- Cr3Se4 (C2/m, monoclinic): magnetic order (experimental) antiferromagnetic
- CoPt (P4/mmm, L1_0, chemically ordered): magnetic order (experimental) ferromagnetic
- FeMn: magnetic order (experimental) antiferromagnetic
- LaTiO3 (Pnma, powder, GdFeO3 type, canted, with net ferromagnetic moment): magnetic order (experimental) antiferromagnetic
- Mn3GaN (cubic antiperovskite): magnetic order (experimental) antiferromagnetic
- CrSb (P63/mmc, NiAs type): magnetic order (experimental) antiferromagnetic
- CeAl: magnetic order (experimental) antiferromagnetic
- YbFe2 (polycrystal, cubic): magnetic order (experimental) ferrimagnetic